Experimental results

| composition | Vickers hardness [GPa], measured |
|---|---|
| BN (cubic) | 50 |
| YRe0.5Cr0.5B4 (load 0.49 N, 298 K) | 42 |